Reported measurements

Experiments find that VAl11 has a resistivity of 45.3 μΩ cm.
Experiments find that Al (99.5% commercial purity) has a resistivity of 2.86 μΩ cm.